Reported measurements

formula & method & unit cell \\
\hline
Mn2SiS4 (orthorhombic) & experiment & c = 5.95 Å \\
Sr1.85Sm0.15FeMoO6 (I4/m, polycrystal, tetragonal double perovskite) & experiment & a = 5.57 Å, c = 7.9 Å \\
CaTiSiO5 (sphene, 300 K) & experiment & a = 7.07 Å, b = 8.72 Å, c = 6.55 Å \\
YH3 (P63/mmc) & experiment & a = 3.67 Å, c = 6.62 Å \\
Pb10(PO4)6Cl2 (P63/m, apatite) & experiment & a = 10 Å \\
(Lu0.48Y0.52)2SiO5 (Ce-doped, 298 K) & experiment & a = 14.34 Å, b = 6.67 Å, c = 10.34 Å \\
Fe3O4 (spinel, ambient conditions) & experiment & a = 8.4 Å \\
Al4Ba (I4/mmm, tetragonal) & experiment & a = 4.53 Å \\
Cd0.5Nb6Se8 (hexagonal) & experiment & a = 10 Å, c = 3.47 Å \\
Na8(S2O3)(H2O)2Al6Si6O24 (P3, cancrinite type) & experiment & a = 12.62 Å, c = 5.17 Å \\
In (tetragonal, 299 K) & experiment & a = 3.25 Å, c = 4.95 Å \\
Cs2NaVF6 (Fm-3m, cubic elpasolite, high-pressure form) & experiment & a = 8.75 Å \\
Na2S2O3(H2O)5 & experiment & a = 7.54 Å, b = 21.59 Å, c = 5.95 Å \\
Na0.55Mn2O4(H2O)1.5 (powder, birnessite, 298 K) & experiment & a = 5.17 Å, b = 2.85 Å, c = 7.34 Å \\
Zn (film, in cold-sprayed Cu-Zn coating, 270 C air) & experiment & a = 2.67 Å, c = 4.95 Å \\
ErBa2Cu3O7 (orthorhombic 123) & experiment & b = 3.87 Å \\